Experimental results

In the laboratory, TiC (ceramic, 95.1% dense, 0.2 kg load, 90 nm crystallite size) shows a Vickers hardness of 2700 kgf/mm².